- Y3Al5O12: linear thermal expansion coefficient (measured) 7.7 10⁻⁶/K
- SrS (Fm-3m, rock salt, 298 K): linear thermal expansion coefficient (measured) 14 10⁻⁶/K
- ZrW2O8: linear thermal expansion coefficient (measured) -9 10⁻⁶/K
- Au (298 K): linear thermal expansion coefficient (measured) 14 10⁻⁶/K
- Al (99.99% purity, 293 to 773 K): linear thermal expansion coefficient (measured) 28 10⁻⁶/K
- Rb (Im-3m, bcc, printed range 20-100 C extends above melting point): linear thermal expansion coefficient (measured) 90 10⁻⁶/K
- Mn (β, 1000 K): linear thermal expansion coefficient (measured) 46 10⁻⁶/K
- Rh (293 K): linear thermal expansion coefficient (measured) 8.6 10⁻⁶/K
- Tl (P63/mmc, alpha, hcp, along c, 298 K): linear thermal expansion coefficient (measured) 36 10⁻⁶/K
- Cu (300 K): linear thermal expansion coefficient (measured) 17 10⁻⁶/K
- Ca0.8Lu0.2F2.2 (doped with 1% Ce): linear thermal expansion coefficient (measured) 14 10⁻⁶/K
- Si3N4 (amorphous): linear thermal expansion coefficient (measured) 3.1 10⁻⁶/K
- LiAlSiO4 (β eucryptite, along a): linear thermal expansion coefficient (measured) 8.2 10⁻⁶/K
- Mg (fibre): linear thermal expansion coefficient (measured) 25 10⁻⁶/K
- BN (ceramic, hot-pressed, density 2.12 g/cm3, may contain B2O3 flux, along perpendicular to pressing direction, 298 to 623 K): linear thermal expansion coefficient (measured) 0.59 10⁻⁶/K
- Al2O3 (ceramic, commercial substrate, density 3.8 g/cm3, 298 to 673 K): linear thermal expansion coefficient (measured) 7.3 10⁻⁶/K
- Hg (solid, along c, 158 K): linear thermal expansion coefficient (measured) 50 10⁻⁶/K
- Al2O3 (ceramic, purity >96%, 293 to 673 K): linear thermal expansion coefficient (measured) 7.2 10⁻⁶/K
- Al2O3 (1173 K): linear thermal expansion coefficient (measured) 9.2 10⁻⁶/K
- Fe2TiO5 (pseudobrookite, Cmcm setting, along b, 293 to 793 K): linear thermal expansion coefficient (measured) 9.8 10⁻⁶/K
- Se (amorphous, below glass transition): linear thermal expansion coefficient (measured) 32 10⁻⁶/K
- Sr (600 K): linear thermal expansion coefficient (measured) 22 10⁻⁶/K
- Pt0.91W0.09 (8.5 wt% W alloy): linear thermal expansion coefficient (measured) 9 10⁻⁶/K
- Gd2Zr2O7 (Fd-3m, pyrochlore, 1373 K): linear thermal expansion coefficient (measured) 12 10⁻⁶/K